Laboratory data

## FeSb2 (Pnnm, marcasite, two of the six metal-anion distances, for Fe-Sb)
Experimental results
bond length: 2.58 Å

## Eu2Si2O7 (RE Di E, mean over SiO4 tetrahedron, second Si site, for Si-O)
Experimental results
bond length: 1.63 Å

## NbCl4 (short distance within Nb pairs of chain, for Nb-Nb)
Experimental results
bond length: 3.029 Å

## As (α (grey, rhombohedral), for As-As)
Experimental results
bond length: 2.517 Å

## Bi4Cu4S9 (Pnma, for S-S)
Experimental results
bond length: 2.1 Å

## SiSe2 (tetrahedral metal coordination, for Si-Se)
Experimental results
bond length: 2.275 Å

## YVO4 (I41/amd, for V-O)
Experimental results
bond length: 1.717 Å

## ReO2 (monoclinic, deformed rutile, for Re-O)
Experimental results
bond length: 1.99 Å

## Fe4N (Pm-3m, γ′, antiperovskite, for Fe-N)
Experimental results
bond length: 1.9 Å

## CaAl2Si2O8 (P-1, anorthite, mean of T1ooo site, for Si-O)
Experimental results
bond length: 1.613 Å

## EuNbO3 (I4/mcm, tetragonal perovskite, for Nb-O)
Experimental results
bond length: 2.013 Å

## GeO2 (P3221, α-quartz-like, shorter of two independent distances, for Ge-O)
Experimental results
bond length: 1.737 Å